Values from experiment

Experiments find that Au0.744Cu0.256 (nominal composition, converted from wt%) has a resistivity of 10.8 μΩ cm.
Experiments find that Fe (ideally pure, 200 K) has a resistivity of 5.3 μΩ cm.
Experiments find that Nb (293 K) has a resistivity of 14.6 μΩ cm.
Experiment gives Mg (P63/mmc, hcp, 273 K) a resistivity of 4.18 μΩ cm.
Experiments find that Ag (conductivity, rounded to one figure) has a resistivity of 1.7 μΩ cm.
Experiment gives Pt0.979W0.021 (273 K) a resistivity of 21.5 μΩ cm.
Experiments find that Ni (99.6% purity, 293 K) has a resistivity of 9.5 μΩ cm.
Experiments find that Li0.262Cd0.738 (printed value is electrical conductivity, 423 K) has a resistivity of 14.2 μΩ cm.
Experiments find that Fe3.7Co67.3Cr4Si16B9 (amorphous) has a resistivity of 180 μΩ cm.
Experiments find that Ta (ideal, residual resistivity subtracted, 80 K) has a resistivity of 2.5 μΩ cm.
Experiment gives LaB6 (ceramic, hot-pressed, extrapolated to zero porosity, 298 K) a resistivity of 6.8 μΩ cm.
Experiments find that Yb (fcc, 293 K) has a resistivity of 28 μΩ cm.
Experiments find that TiSi2 (film, approximate value) has a resistivity of 25 μΩ cm.
Experiment gives Zn (around room temperature) a resistivity of 5.5 μΩ cm.
Experiments find that Cu (annealed, 99.95% Cu, 293 K) has a resistivity of 1.68 μΩ cm.
Experiment gives Be (in the basal plane, 298 K) a resistivity of 3.13 μΩ cm.
Experiments find that Yb (298 K) has a resistivity of 25 μΩ cm.
Experiment gives Na (350 K) a resistivity of 6.23 μΩ cm.
Experiments find that Cu (293 K) has a resistivity of 1.692 μΩ cm.
Experiments find that Ir (polycrystal, 78.2 K) has a resistivity of 0.9 μΩ cm.
Experiment gives Cu0.683Ni0.317 (70 wt% Cu, 400 K) a resistivity of 36.89 μΩ cm.
Experiments find that Th (800 K) has a resistivity of 48.6 μΩ cm.
Experiments find that Re (173 K) has a resistivity of 10 μΩ cm.
Experiments find that Pt0.916W0.084 (273 K) has a resistivity of 66.5 μΩ cm.
Experiments find that Ta (annealed, gas-free, from smoothed data, 273 K) has a resistivity of 13.6 μΩ cm.
Experiment gives Hf (273 K) a resistivity of 30.39 μΩ cm.
Experiments find that Mg (conductivity, high purity, approximate, 300 K) has a resistivity of 4.44 μΩ cm.
Experiment gives Ti (α, 293 K) a resistivity of 42 μΩ cm.
Experiment gives ZrC (face-centred cubic, 1253 K) a resistivity of 140 μΩ cm.
Experiment gives Al3Mg2 (polycrystal, β, 300 K) a resistivity of 41.3 μΩ cm.
Experiment gives ZrC (face-centred cubic) a resistivity of 42 μΩ cm.
Experiment gives Mo2Ti2AlC3 (ceramic, conductivity, 99% dense, 600 K) a resistivity of 263 μΩ cm.